As measured, NdFe4As12 is found to have a Curie temperature of 14.6 K.
MnCrO3 (triclinically distorted ilmenite type, ferrimagnetic order presumed) was studied experimentally, and its Curie temperature equals 130 K.
Li0.5Fe2.5O4 was studied experimentally, and its Curie temperature equals 940 K.
Tb3Fe5O12 (garnet) was studied experimentally, and its Curie temperature equals 560 K.
As measured, Cr5S6 (hexagonal) is found to have a Curie temperature of 303 K.
As measured, La0.8Bi0.2MnO3 is found to have a Curie temperature of 149 K.
Li0.5Fe2.5O4 (spinel) was studied experimentally, and its Curie temperature equals 940 K.
As measured, PrTiFe9Co2 (I4/mmm, polycrystal, ThMn12 type) is found to have a Curie temperature of 740 K.
NdFe12B6 (R-3m, SrNi12B6 type, metastable compound) was studied experimentally, and its Curie temperature equals 230 K.
V(Cr(CN)6)0.86(H2O)2.8 was studied experimentally, and its Curie temperature equals 315 K.
Ni0.731Pd0.269 (polycrystal, approximate, annealed, from thermal expansion) was studied experimentally, and its Curie temperature equals 601 K.
As measured, MnCu2Al (ordered beta-phase) is found to have a Curie temperature of 630 K.